{"formula": "Hg2I2 (tetragonal, Hill average from single-crystal constants, elastic, 298 K)", "source": "experimental", "Debye temperature [K]": 88.3}
{"formula": "BN (P63mc, w-BN (wurtzite))", "source": "experimental", "Debye temperature [K]": 1460}
{"formula": "ThNi4Al (polycrystal, calorimetric)", "source": "experimental", "Debye temperature [K]": 404.5}
{"formula": "Ta", "source": "experimental", "Debye temperature [K]": 240}
{"formula": "CdTe", "source": "experimental", "Debye temperature [K]": 160}
{"formula": "Li (from heat capacity at T near the Debye temperature, calorimetric)", "source": "experimental", "Debye temperature [K]": 430}
{"formula": "InP", "source": "experimental", "Debye temperature [K]": 302}
{"formula": "Rh (Fm-3m, fcc, 298 K)", "source": "experimental", "Debye temperature [K]": 340}